Measured properties

formula, source, core-level binding energy [eV]
"W (4d3/2, for W)", experimental, 259
"U3O8 (4f7/2, for U)", experimental, 381.5
"PbS (4f7/2, for Pb)", experimental, 137.7
"Fe (3s, for Fe)", experimental, 91.3
"(Ta2O5)0.85(TiO2)0.15 (film, 1s, for O)", experimental, 530.2
"Ga2O3 (1s, referenced to adventitious C 1s at 284.9 eV, for O)", experimental, 530.9
"Ag0.75Au0.25 (3d5/2, for Ag)", experimental, 368.1
"SiO2 (Si 2p, charge-calibration reference value, for Si)", experimental, 103.4
"C3N4 (graphitic (g-C3N4), 1s, N-C3 nitrogen, approximate, for N)", experimental, 400.1
"Gd (4d3/2, for Gd)", experimental, 147
"FeAl2O4 (Al 2p, for Al)", experimental, 74.5
"Al2O3 (γ, Al 2p, referenced to C 1s = 284.4 eV, for Al)", experimental, 73.6